Researchers measured TaC (fcc) and found that its resistivity is 20 μΩ cm.